SF6 (triple point) by measurement -> melting point 222.4 K
Pr (Im-3m, β, bcc) by measurement -> melting point 1206 K
HfBr4 by measurement -> melting point 697 K
MgF2 by measurement -> melting point 1535 K